Laboratory data

As measured, PrOs4Sb12 (sample 2, upper of two jumps) is found to have a superconducting temperature of 1.85 K.

AlZr3 (Pm-3m, Cu3Au type) was studied experimentally, and its superconducting temperature equals 0.72 K.

YBa2Cu3O7 (film, zero resistance, laser-deposited on SrTiO3) was studied experimentally, and its superconducting temperature equals 90 K.

As measured, La (P63/mmc, α, double close-packed hexagonal) is found to have a superconducting temperature of 5.1 K.

As measured, VN0.99 is found to have a superconducting temperature of 7.9 K.

As measured, UPt3 (trigonal) is found to have a superconducting temperature of 0.5 K.

As measured, Mo0.8B0.1P0.1 (amorphous) is found to have a superconducting temperature of 9.05 K.

As measured, YBa2Cu3O7 (Y-123, oxygen content at most 7.0) is found to have a superconducting temperature of 93 K.